Values from experiment

- GaN (P63mc, film, wurtzite, strain-free homoepitaxial layer, from exciton energies in quasi-cubic approximation): spin-orbit splitting of the valence band (measured) 18 meV
- CuBr (F-43m, zincblende, 4 K): spin-orbit splitting of the valence band (measured) 150 meV